- ZnCO3 (smithsonite): density (experimental) 4.45 g/cm³
- WO3: density (experimental) 7.13 g/cm³
- Ga2S3 (F-43m, α, zincblende type): density (experimental) 3.63 g/cm³
- ZrC (Fm-3m, B1 (NaCl)): density (experimental) 6.59 g/cm³
- MnS (γ): density (experimental) 3.28 g/cm³
- H2O (polycrystal, ice I): density (experimental) 0.9 g/cm³
- Mg2Sn (300 K): density (experimental) 3.6 g/cm³
- K0.377Tl0.623Al(SO4)2(H2O)12 (293 K): density (experimental) 2.109 g/cm³
- Mg0.9865In0.0135 (hexagonal, 78 K): density (experimental) 1.8481 g/cm³
- K2BaSnSe4 (trigonal, calculated from X-ray cell, 153 K): density (experimental) 4.142 g/cm³
- Ag7.3Al7.2Si28.8O72(H2O)18 (C2/m, heulandite): density (experimental) 2.53 g/cm³
- ZrSiO4 (zircon, natural, 1.3 wt% HfO2): density (experimental) 4.63 g/cm³
- Hg(CN)2 (I-42d): density (experimental) 3.996 g/cm³
- Cr (bcc, 293 K): density (experimental) 7.19 g/cm³
- SiO2 (crystalline silica, polymorph not named, 298 K): density (experimental) 2.65 g/cm³
- Cs2CdSn3Se8 (orthorhombic, X-ray density): density (experimental) 4.845 g/cm³
- Sb2V3 (R-3m, Fe3Sn2 type, X-ray density): density (experimental) 7.27 g/cm³
- Al2O3 (sapphire, fibre): density (experimental) 3.97 g/cm³
- La (hexagonal, 293 K): density (experimental) 6.17 g/cm³
- Hf2Si: density (experimental) 11.685 g/cm³
- PuOBr (tetragonal, 293 K): density (experimental) 9.07 g/cm³
- MnSn(OH)6 (Pn-3m, wickmanite, X-ray density): density (experimental) 3.82 g/cm³
- SbF3 (orthorhombic, 294 K): density (experimental) 4.379 g/cm³
- Mg (polycrystal, extruded, microwave sintered powder, 98.5% purity, 0.12% porosity): density (experimental) 1.738 g/cm³